Values from experiment

Experiment gives NH4H2PO4 (298 K) a heat capacity of 142.26 J/(mol K).
Experiments find that Sb (298 K) has a heat capacity of 25.26 J/(mol K).
Experiments find that MgNi2 (mean over 17-100 C, 290 to 373 K) has a heat capacity of 74.4 J/(mol K).
Experiment gives WS2 (P63/mmc, C7, 298.15 K) a heat capacity of 63.5 J/(mol K).